Reported measurements

composition & method & standard entropy [J/(mol K)] \\
\hline
UO3 (298 K) & experiment & 99 \\
As (α, grey, 298 K) & experiment & 35.71 \\
Mo5Si3 & experiment & 207.5 \\
LaF3 (hexagonal, 298.15 K) & experiment & 106.98 \\
FeSO4 & experiment & 120.92 \\
HReO4 & experiment & 158.16 \\
P (α, white, 298 K) & experiment & 41.1 \\
ZnCl2 (298.15 K) & experiment & 111.46 \\
MgO (Fm-3m, periclase, coarse crystals, 298.15 K) & experiment & 26.94 \\
Fe2SiO4 (298 K) & experiment & 148.1 \\
Nd2(SO4)3(H2O)8 (298.15 K) & experiment & 673 \\
KCl (298.15 K) & experiment & 82.57 \\